Values from experiment

Q: What linear thermal expansion coefficient has been measured for Al6Si2O13 (Pbam, ceramic, mullite, 293 to 1273 K)?
A: 6 10⁻⁶/K.

Q: What linear thermal expansion coefficient has been measured for La2Mg3(NO3)12(H2O)24 (trigonal, along c, 120 K)?
A: 50.2 10⁻⁶/K.

Task: give the experimental result for MgO (periclase, 293 to 1273 K).
Answer: linear thermal expansion coefficient 14 10⁻⁶/K

Task: give the experimental result for ZnSe.
Answer: linear thermal expansion coefficient 7.7 10⁻⁶/K

Task: give the experimental result for Ca0.7Sr0.3F2 (Fm-3m, powder, fluorite, 573 K).
Answer: linear thermal expansion coefficient 19.99 10⁻⁶/K

Q: What linear thermal expansion coefficient has been measured for As0.2Se0.8 (amorphous)?
A: 34 10⁻⁶/K.

Q: What linear thermal expansion coefficient has been measured for Ni0.645Pd0.355 (well-annealed alloy, 50 wt% Ni, 293 K)?
A: 13.2 10⁻⁶/K.

Task: give the experimental result for Yb (293 K).
Answer: linear thermal expansion coefficient 25.1 10⁻⁶/K

Task: give the experimental result for SrFe12O19 (ceramic, 296 K).
Answer: linear thermal expansion coefficient 10 10⁻⁶/K

Task: give the experimental result for CaCO3 (R-3c, calcite, along c, 298 K).
Answer: linear thermal expansion coefficient 25 10⁻⁶/K

Q: What linear thermal expansion coefficient has been measured for Ag2Al (powder, along c, 298 K)?
A: 21 10⁻⁶/K.

Task: give the experimental result for Al2O3 (ceramic, with 2% Y2O3, 92.5% dense, 298 to 1473 K).
Answer: linear thermal expansion coefficient 9 10⁻⁶/K

Task: give the experimental result for ZrP2O7 (high-temperature form, mean linear, derived from measured expansion curve).
Answer: linear thermal expansion coefficient 6.5 10⁻⁶/K

Task: give the experimental result for SiC (ceramic, typical value, density 2.85 g/cm3, not fully dense).
Answer: linear thermal expansion coefficient 4.2 10⁻⁶/K

Task: give the experimental result for Tm2O3 (Ia-3, C-type rare earth, approximate, common value for several rare-earth oxides, 933 to 1803 K).
Answer: linear thermal expansion coefficient 9.4 10⁻⁶/K

Task: give the experimental result for Cu2Se (orthorhombic, phase coexisting with AgCuSe in Ag0.4Cu1.6Se crystal, along b, 295 to 373 K).
Answer: linear thermal expansion coefficient 12.46 10⁻⁶/K